TiO2 (brookite) was studied experimentally, and its unit cell equals a = 9.166 Å, b = 5.436 Å, c = 5.135 Å.

As measured, Ir0.46V0.54 (powder, orthorhombic, 293 K) is found to have a unit cell of a = 5.797 Å, b = 6.762 Å, c = 2.805 Å.

Cd2MnTeO6 (Mn3TeO6 type) was studied experimentally, and its unit cell equals a = 9.06 Å.

NaCe9(SiO4)6O2 (P63/m, powder, apatite) was studied experimentally, and its unit cell equals a = 9.628 Å, c = 7.117 Å.

As measured, Nb2Se3 (Mo2S3 type) is found to have a unit cell of a = 6.503 Å, b = 3.434 Å, c = 9.215 Å.

(Sr4V2O6)Fe2As2 (tetragonal) was studied experimentally, and its unit cell equals a = 3.93 Å, c = 15.666 Å.

Fe4N (γ', precipitates in nitrided R9 steel surface) was studied experimentally, and its unit cell equals a = 3.795 Å.

As measured, Ge4S6Br4 (triclinic) is found to have a unit cell of a = 8.806 Å, b = 9.934 Å, c = 10.106 Å.

WO3 (tetragonal, 1043 K) was studied experimentally, and its unit cell equals a = 5.25 Å, c = 3.915 Å.

BiCr0.9Ga0.1O3 (powder, monoclinic perovskite, 298 K) was studied experimentally, and its unit cell equals a = 9.476 Å, b = 5.49 Å, c = 9.579 Å.

CaNdCoO4 (I4/mmm, K2NiF4 type) was studied experimentally, and its unit cell equals a = 3.738 Å, c = 11.917 Å.

HgGa2Se4 (I-4) was studied experimentally, and its unit cell equals c = 10.7 Å.

As measured, TlMo6O17 is found to have a unit cell of c = 14.03 Å.

Ni(OH)2 (P-3m1, brucite type) was studied experimentally, and its unit cell equals a = 3.117 Å.

La0.7Sr0.3Co0.3Mn0.7O3 (powder, rhombohedral perovskite, hexagonal axes, oxygen content 3-delta) was studied experimentally, and its unit cell equals a = 5.464 Å, c = 13.39 Å.

Cu3Mg2Si (P63/mmc, MgZn2 type (C14)) was studied experimentally, and its unit cell equals a = 5 Å, c = 7.87 Å.

As measured, Al3Ni2 (P-3m1, D5_13 type) is found to have a unit cell of a = 4.04 Å, c = 4.9 Å.

Fe0.96Ge0.04 (α solid solution, heat treated at 1000 C) was studied experimentally, and its unit cell equals a = 2.87 Å.

As measured, PtO (tetragonal) is found to have a unit cell of a = 3.046 Å, c = 5.351 Å.

BaSiO3 (orthorhombic) was studied experimentally, and its unit cell equals c = 12.417 Å.

As measured, YbVO4 (I41/amd) is found to have a unit cell of a = 7.043 Å, c = 6.247 Å.

Ca5(PO4)3(OH) (P63/m, powder, hydroxyapatite, precipitated, calcined at 450 C) was studied experimentally, and its unit cell equals a = 9.419 Å, c = 6.883 Å.

As measured, FeNb0.4W0.6O4 (powder, wolframite) is found to have a unit cell of b = 5.689 Å.

Li7Ti5O12 (electrochemically lithiated) was studied experimentally, and its unit cell equals a = 8.354 Å.

As measured, Yb2SnSe4 (hexagonal) is found to have a unit cell of a = 12.68 Å, c = 14.42 Å.

TiSe (P63/mmc, B8_1) was studied experimentally, and its unit cell equals a = 3.571 Å, c = 6.301 Å.

Cs2GaP3O10 (monoclinic) was studied experimentally, and its unit cell equals a = 9.494 Å, b = 9.016 Å, c = 12.29 Å.

As measured, Pb5(AsO4)3Cl (mimetite, monoclinic) is found to have a unit cell of a = 10.24 Å, b = 20.48 Å, c = 7.45 Å.

As measured, FeTiH is found to have a unit cell of a = 2.966 Å.

As measured, YZn (Pm-3m, CsCl type, 298 K) is found to have a unit cell of a = 3.577 Å.

As measured, NH4ClO4 (orthorhombic, below 240 C) is found to have a unit cell of a = 9.202 Å, b = 5.816 Å, c = 7.449 Å.

As measured, KAl(NH2)4 (β, 298 K) is found to have a unit cell of a = 11.37 Å, b = 8.85 Å, c = 6.146 Å.